Values from experiment

As measured, MoS2 (monolayer, 2p1/2, C 1s at 284.8 eV, on SiO2/Si, for S) is found to have a core-level binding energy of 163.74 eV.

Sr (4p3/2, for Sr) was studied experimentally, and its core-level binding energy equals 20.3 eV.

As measured, Tc (3d5/2, for Tc) is found to have a core-level binding energy of 253 eV.

S (3s, for S) was studied experimentally, and its core-level binding energy equals 18 eV.

Ni (2p, species in wear transfer film, C 1s at 284.8 eV, for Ni) was studied experimentally, and its core-level binding energy equals 852.7 eV.

As measured, MoO3 (O 1s, component peak on worn CrMoN film surface, for O) is found to have a core-level binding energy of 530.1 eV.

As measured, Au (4f7/2, energy calibration reference, for Au) is found to have a core-level binding energy of 84 eV.

As measured, AlF1.4(OH)1.6(H2O)1 (powder, pyrochlore, Al 2s, charge reference C 1s 285 eV, for Al) is found to have a core-level binding energy of 120.4 eV.

As measured, Rh2O3 (1s, standard sample, for O) is found to have a core-level binding energy of 529.9 eV.

As measured, Fe (3p, for Fe) is found to have a core-level binding energy of 52.7 eV.

Yb (4p1/2, for Yb) was studied experimentally, and its core-level binding energy equals 388.7 eV.

C (graphite, C 1s, calibration reference value, for C) was studied experimentally, and its core-level binding energy equals 284.3 eV.

TlI (3d5/2, for I) was studied experimentally, and its core-level binding energy equals 619 eV.

As measured, FeO (Fe 2p3/2, for Fe) is found to have a core-level binding energy of 709 eV.

Sc (2p3/2, for Sc) was studied experimentally, and its core-level binding energy equals 398.7 eV.

As measured, Sm2SrAl2O7 (powder, 1s, Sm-O component, for O) is found to have a core-level binding energy of 529.5 eV.

As measured, ZnS (S 2p, C 1s reference 285 eV, for S) is found to have a core-level binding energy of 162.9 eV.

CuAl0.999Eu0.001O2 (delafossite, Al 2p, C 1s at 284.6 eV, electrospun fibres, for Al) was studied experimentally, and its core-level binding energy equals 74.52 eV.

As measured, NaF (1s, for Na) is found to have a core-level binding energy of 1071 eV.

As measured, FeO (O 1s, for O) is found to have a core-level binding energy of 530.5 eV.

As measured, Re (O3, for Re) is found to have a core-level binding energy of 35 eV.

GeO2 (1s, referenced to C 1s at 285.0 eV, for O) was studied experimentally, and its core-level binding energy equals 532.4 eV.

As measured, KCa2Nb3O10 (powder, 2p3/2, C 1s reference at 285 eV, for Ca) is found to have a core-level binding energy of 346.4 eV.

As measured, Cd (3p1/2, for Cd) is found to have a core-level binding energy of 652 eV.

Sn (4p, for Sn) was studied experimentally, and its core-level binding energy equals 83.6 eV.

NiO (film, 2p3/2, for Ni) was studied experimentally, and its core-level binding energy equals 854.7 eV.

As measured, Eu (5p1/2, for Eu) is found to have a core-level binding energy of 23.4 eV.

Ba (4p3/2, for Ba) was studied experimentally, and its core-level binding energy equals 178.6 eV.

As measured, Fe2(SO4)3 (Fe 2p, fitted component in leach residue, for Fe) is found to have a core-level binding energy of 713.47 eV.

As measured, Sm2O3 (4s, for Sm) is found to have a core-level binding energy of 348 eV.

Mn (3p3/2, for Mn) was studied experimentally, and its core-level binding energy equals 47.2 eV.

NiO (film, O 1s, fitted component, electroplated Ni on carbon fibre, for O) was studied experimentally, and its core-level binding energy equals 529.6 eV.